In the laboratory, K2P2O5F2 shows a unit cell of a = 12.614 Å, b = 7.585 Å, c = 7.195 Å.
In the laboratory, Cu5FeS4 (low bornite, orthorhombic) shows a unit cell of a = 10.981 Å, b = 21.896 Å, c = 10.981 Å.
In the laboratory, Y0.60Pr0.40Ba2Cu3O7 (polycrystal, oxygen content 7-δ) shows a unit cell of a = 3.834 Å, b = 3.9 Å, c = 11.687 Å.
According to lab measurements, SbCl3 has a unit cell of a = 6.37 Å, b = 8.12 Å, c = 9.47 Å.
According to lab measurements, HoAl3 (R-3m, powder, HoAl3 type) has a unit cell of a = 6.059 Å, c = 35.86 Å.
In the laboratory, FeI2 (P-3m1, CdI2 type (C6)) shows a unit cell of a = 4.05 Å, c = 6.76 Å.
According to lab measurements, C (P63/mmc, graphite 2H) has a unit cell of a = 2.46 Å, c = 6.7 Å.
In the laboratory, Bi2Se3 (tetradymite, 298 K) shows a unit cell of a = 4.143 Å, c = 28.676 Å.
In the laboratory, PdTi2 (I4/mmm, C11b) shows a unit cell of a = 3.09 Å, c = 10.04 Å.
According to lab measurements, CuAlSe2 (I-42d, chalcopyrite) has a unit cell of a = 5.602 Å, c = 10.944 Å.
In the laboratory, Y (P63/mmc, hcp) shows a unit cell of a = 3.62 Å, c = 5.75 Å.
In the laboratory, Ag2S (α-Ag2S acanthite, P21/n setting, 298 K) shows a unit cell of a = 4.229 Å, b = 6.931 Å, c = 7.862 Å.
According to lab measurements, LaFeAsO has a unit cell of a = 4.04 Å, c = 8.74 Å.
In the laboratory, TbNi2Ge2 (I4/mmm, CeAl2Ga2 type) shows a unit cell of a = 4.044 Å, c = 9.782 Å.
In the laboratory, CaBa6Al4Sb9 (orthorhombic) shows a unit cell of a = 10.767 Å, b = 17.938 Å, c = 7.098 Å.
In the laboratory, Ti2TlC (P63/mmc) shows a unit cell of a = 3.15 Å, c = 13.98 Å.
According to lab measurements, Cs2Pt(CN)4(H2O) (P61) has a unit cell of a = 9.709 Å, c = 19.343 Å.
In the laboratory, Ta (powder, cubic) shows a unit cell of a = 3.306 Å.
In the laboratory, Al2O3 (θ) shows a unit cell of a = 5.62 Å, c = 11.79 Å.
According to lab measurements, CuZr2 (I4/mmm, C11b) has a unit cell of a = 3.227 Å, c = 11.206 Å.
According to lab measurements, CuMg2 (oF48) has a unit cell of a = 5.284 Å, b = 9.07 Å, c = 18.25 Å.
In the laboratory, Sr14AlSb11 (tetragonal, 130 K) shows a unit cell of a = 17.493 Å.
According to lab measurements, Xe (fcc, 4 K) has a unit cell of a = 6.13 Å.
In the laboratory, HfSiO4 (I41/amd, zircon) shows a unit cell of a = 6.569 Å, c = 5.967 Å.
According to lab measurements, CuFe2O4 (Fd-3m, inverse spinel) has a unit cell of a = 8.38 Å.
According to lab measurements, CuSSe has a unit cell of a = 5.923 Å.
According to lab measurements, Ho (P63/mmc, hcp (A3)) has a unit cell of a = 3.56 Å, c = 5.63 Å.
In the laboratory, Cu3(CO3)2(OH)2 (azurite) shows a unit cell of a = 5.011 Å, b = 5.848 Å, c = 10.345 Å.
In the laboratory, Bi7Fe2Ti2O17Cl (powder, orthorhombic Sillén–Aurivillius) shows a unit cell of a = 5.508 Å, b = 5.481 Å, c = 26.593 Å.
According to lab measurements, ZnFe2O4 (Fd-3m, powder, spinel) has a unit cell of a = 8.441 Å.
In the laboratory, VO1.23 (Fm-3m, B1 (NaCl)) shows a unit cell of a = 4.13 Å.
In the laboratory, Eu3Sb4S9 shows a unit cell of a = 16.495 Å, b = 23.843 Å, c = 4.031 Å.